Reported measurements

K3H(TiO)4(SiO4)3(H2O)4 (powder, pharmacosiderite, to water oxygens, 4 bonds, for K-O) | lab-measured | bond length 3.2 Å
(NH4)2Cu(SO4)2(H2O)6 (Tutton salt, Cu-O(9), shortest bond, for Cu-O, 123 K) | lab-measured | bond length 2 Å
Al2SiO5 (andalusite, mean over SiO4 tetrahedron, for Si-O) | lab-measured | bond length 1.6 Å
SmOBr (to four Br in same layer, for Sm-Br) | lab-measured | bond length 3.2 Å